In the laboratory, NbC (polycrystal, C/Nb 0.97, extrapolated to zero porosity, 298 K) shows a shear modulus of 214 GPa. According to lab measurements, Mg (polycrystal) has a shear modulus of 17.72 GPa. According to lab measurements, NiF2 has a shear modulus of 45.9 GPa. In the laboratory, PbF2 (Fm-3m, fluorite, Hill average of single-crystal constants, 300 K) shows a shear modulus of 22.97 GPa. According to lab measurements, SiC (ceramic, sintered, 1673 K) has a shear modulus of 166 GPa. According to lab measurements, CaF2 (polycrystal, cubic, polycrystal average from single-crystal data, 293 K) has a shear modulus of 42 GPa. In the laboratory, SiO2 (amorphous, glass, listed for glass transition range) shows a shear modulus of 30.7 GPa. According to lab measurements, Mg1.84Fe0.16SiO4 (olivine, isotropic average, 298 K) has a shear modulus of 79 GPa. In the laboratory, W (fibre, 50-500 um diameter) shows a shear modulus of 155 GPa. In the laboratory, KNa3Al4Si4O16 (nepheline, hexagonal, Hill average of single-crystal stiffnesses, 298 K) shows a shear modulus of 33.2 GPa. In the laboratory, Ti (P63/mmc, polycrystal, α (hcp), untextured, at the beta transus, 1155 K) shows a shear modulus of 20 GPa. In the laboratory, Ti4AlN3 shows a shear modulus of 127 GPa. In the laboratory, Tb shows a shear modulus of 22.8 GPa. According to lab measurements, Ni (single-crystal shear modulus on the glide plane) has a shear modulus of 63 GPa. According to lab measurements, Ca3Fe2Si3O12 (Ia-3d, andradite, garnet, 96 mol% andradite, 298 K) has a shear modulus of 90 GPa. According to lab measurements, Mo (Im-3m, bcc) has a shear modulus of 126 GPa. According to lab measurements, Al2SiO5 (andalusite, Voigt average from single-crystal constants) has a shear modulus of 100.4 GPa. According to lab measurements, Ni (polycrystal, nanocrystalline electrodeposit, grain size 167 nm, quasi-isotropic) has a shear modulus of 79.38 GPa. According to lab measurements, LiF (treated as isotropic solid) has a shear modulus of 51.5 GPa. According to lab measurements, ZrB2 (ceramic, fully dense single-phase, approximate) has a shear modulus of 220 GPa. In the laboratory, SiC (ceramic, alpha, sintered, 298 K) shows a shear modulus of 178 GPa. In the laboratory, Ge (sqrt(C44(C11-C12)/2) from single-crystal constants, 300 K) shows a shear modulus of 52 GPa. In the laboratory, NaCl (ceramic, cubic, polycrystal average computed from measured single-crystal data, 293 K) shows a shear modulus of 15 GPa. In the laboratory, Zn shows a shear modulus of 34 GPa.